Laboratory data

compound, source, unit cell
"TaS2 (P-3m1, 1T)", experimental, a = 3.365 Å
UCo (bcc), experimental, a = 6.355 Å